Reported measurements

In the laboratory, SiO2 (amorphous, film, ALD film deposited at 400 C) shows a breakdown field of 4 MV/cm.

According to lab measurements, Ca5(PO4)3(OH) (film, hydroxyapatite, dc, pulsed laser deposited, annealed at 823 K, 300 K) has a breakdown field of 0.01 MV/cm.

According to lab measurements, SiC (3C) has a breakdown field of 1.2 MV/cm.

According to lab measurements, Ga2O3 (amorphous, film, highest measured) has a breakdown field of 3.6 MV/cm.

In the laboratory, InSb shows a breakdown field of 0.001 MV/cm.

In the laboratory, Al6Si2O13 (ceramic, mullite) shows a breakdown field of 0.098 MV/cm.

In the laboratory, SiC (F-43m, 3C, critical field, depends on doping, 298 K) shows a breakdown field of 2 MV/cm.

In the laboratory, C (Fd-3m, diamond, single-crystal CVD diamond) shows a breakdown field of 10 MV/cm.

In the laboratory, GaN (2H) shows a breakdown field of 3.3 MV/cm.

In the laboratory, GaAs (F-43m, zincblende, doping dependent, 300 K) shows a breakdown field of 0.35 MV/cm.

According to lab measurements, GaAs (impact ionization, approximate) has a breakdown field of 0.5 MV/cm.

According to lab measurements, SiC (4H, in the basal plane) has a breakdown field of 2 MV/cm.